BN (F-43m, zinc blende, derived from elastic constants, along [110], 300 K) by measurement -> longitudinal speed of sound 16.9 km/s
SnTe (Fm-3m, NaCl type, along [110], 298 K) by measurement -> longitudinal speed of sound 3.171 km/s
Cu3SbSe4 (298 K) by measurement -> longitudinal speed of sound 3 km/s
PbCl2 (orthorhombic, isotropic Hill average from single-crystal elastic constants, 298 K) by measurement -> longitudinal speed of sound 2.698 km/s
CdS (P63mc, wurtzite) by measurement -> longitudinal speed of sound 4.24 km/s
Cu by measurement -> longitudinal speed of sound 4.82 km/s
SiO2 (amorphous) by measurement -> longitudinal speed of sound 5.9 km/s
KCl (298 K) by measurement -> longitudinal speed of sound 3.92 km/s
CdS (hexagonal, along c, 300 K) by measurement -> longitudinal speed of sound 4.3 km/s
NH4Cl (Pm-3m, CsCl type, hypersonic, at 22.762 GHz, along [110], 297 K) by measurement -> longitudinal speed of sound 4.712 km/s
Cu (commercially pure copper M2) by measurement -> longitudinal speed of sound 4.6 km/s
CaTiO3 (perovskite) by measurement -> longitudinal speed of sound 8.84 km/s
CdS by measurement -> longitudinal speed of sound 4.47 km/s
MgAl2O4 (Fd-3m, spinel, along [001]) by measurement -> longitudinal speed of sound 8.88 km/s
CaCO3 (R-3c, calcite) by measurement -> longitudinal speed of sound 6.39 km/s
SrCl2 (Fm-3m, fluorite, isotropic Hill average from single-crystal constants, 300 K) by measurement -> longitudinal speed of sound 4.152 km/s
RbI (298 K) by measurement -> longitudinal speed of sound 2.24 km/s
W by measurement -> longitudinal speed of sound 5.2496 km/s
Na0.47Ca0.53Al1.53Si2.47O8 (labradorite, along [010]) by measurement -> longitudinal speed of sound 7.8 km/s
InSb (F-43m, zincblende, along [100]) by measurement -> longitudinal speed of sound 3.4 km/s
TiO2 (P42/mnm, polycrystal, rutile, Hill average from single-crystal data) by measurement -> longitudinal speed of sound 9.26 km/s
TeO2 (paratellurite, along [100], 293 K) by measurement -> longitudinal speed of sound 3.051 km/s
V by measurement -> longitudinal speed of sound 6.02 km/s
Al2O3 (trigonal, along [001]) by measurement -> longitudinal speed of sound 11.2 km/s
H2O (hexagonal ice, Hill average of measured single-crystal constants, 257 K) by measurement -> longitudinal speed of sound 3.761 km/s
KCl (sylvite, isotropic polycrystal average) by measurement -> longitudinal speed of sound 3.88 km/s
SrO (Fm-3m, rock salt, Hill average from single-crystal constants, 298 K) by measurement -> longitudinal speed of sound 5.817 km/s
Al2O3 (α, along c, 293 K) by measurement -> longitudinal speed of sound 11.15 km/s
AgBr (along [111], 293 K) by measurement -> longitudinal speed of sound 2.79 km/s
LiNbO3 (along 46 deg rotated Y-cut normal) by measurement -> longitudinal speed of sound 7.08 km/s
TeO2 (P41212, paratellurite, along [100]) by measurement -> longitudinal speed of sound 2.98 km/s
Si3N4 (P63/m, ceramic, β, textured, hot-pressed with 2.5% MgO, along hot-pressing axis) by measurement -> longitudinal speed of sound 11.131 km/s